Values from experiment

According to lab measurements, MoCl3 (298 K) has a formation enthalpy of -393.1 kJ/mol.

According to lab measurements, NiSi (Pnma, MnP type, 298 K) has a formation enthalpy of -86.3 kJ/mol.